Reported measurements

Experiment gives LiNH2BH3 (powder, 298 K) a unit cell of a = 7.11 Å, b = 13.95 Å, c = 5.15 Å. Experiments find that Fe(OH)2 has a unit cell of a = 3.24 Å. Experiments find that C (P63/mmc, graphite) has a unit cell of a = 2.46 Å, c = 6.67 Å. Experiment gives KCoF3 (perovskite, cubic or pseudocubic cell, 298 K) a unit cell of a = 4.07 Å. Experiments find that ZnGa2Se4 (tetragonal) has a unit cell of a = 5.5 Å. Experiments find that Zr (hex) has a unit cell of a = 3.23 Å. Experiment gives RbCd(NO2)3 (perovskite) a unit cell of a = 5.38 Å. Experiment gives Ag2PbGeS4 (orthorhombic) a unit cell of b = 10.26 Å. Experiments find that CuAlTe2 (I-42d, powder, chalcopyrite, 300 K) has a unit cell of a = 6.02 Å, c = 11.92 Å. Experiments find that Bi (polycrystal, 293 K) has a unit cell of a = 4.55 Å, c = 11.86 Å. Experiment gives FePt (P4/mmm, L1_0) a unit cell of a = 3.85 Å, c = 3.7 Å. Experiments find that LiNd(SO4)2 (P42/mnm, powder, β) has a unit cell of a = 7.71 Å, c = 5.67 Å.